Measured properties

As measured, NaAlSi2O6(H2O) (analcime) is found to have a density of 2.25 g/cm³.

Mn3(BO3)2 (jimboite, measured specific gravity) was studied experimentally, and its density equals 3.98 g/cm³.

As measured, Sn (Fd-3m, α, diamond, 293 K) is found to have a density of 5.73 g/cm³.

Ge (77 K) was studied experimentally, and its density equals 5.33 g/cm³.